Experimental results

Experiment gives Ni (film, electrodeposited, same after heating at 800 C) a resistivity of 8 μΩ cm.
Experiment gives NbN (Fm-3m, film, rock-salt, 250 nm epitaxial sputtered film on MgO (100), 300 K) a resistivity of 60 μΩ cm.